Values from experiment

compound, source, ferroelectric Curie temperature [°C]
"BaTiO3 (perovskite, cubic to tetragonal, first-order)", measured, 120
Cd2FeNbO6 (pyrochlore type), measured, -153
Sr2Nb2O7 (perovskite layer), measured, 1342
"BaTiO3 (anomalous crystals grown at 850 C, annealed at 1200 C)", measured, 111